BaAl2Si2O8 (celsian) was studied experimentally, and its density equals 3.38 g/cm³. As measured, YAl3(BO3)4 is found to have a density of 3.7 g/cm³. As measured, LiAlSi2O6 (spodumene, natural gem-quality) is found to have a density of 3.18 g/cm³. Sr(BrO3)2(H2O)1 (monoclinic) was studied experimentally, and its density equals 3.773 g/cm³. As measured, CsNO3 (298 K) is found to have a density of 3.66 g/cm³. As measured, SrMn2Si2O7(OH)2(H2O) (Cmcm, hennomartinite, calculated from X-ray cell) is found to have a density of 3.68 g/cm³. Mg7Si3O12F2 (Pnma, humite, 298 K) was studied experimentally, and its density equals 3.2017 g/cm³. Mn2(OH)3Cl (Pnma, kempite, measured specific gravity) was studied experimentally, and its density equals 2.94 g/cm³. As measured, Lu2SiO5 (Ce-doped) is found to have a density of 7.41 g/cm³. FeCl3 (hexagonal, 298 K) was studied experimentally, and its density equals 2.9 g/cm³. Hg (solid, 85 K) was studied experimentally, and its density equals 14.382 g/cm³. As measured, Mg4Al8Si2O20 (sapphirine) is found to have a density of 3.493 g/cm³.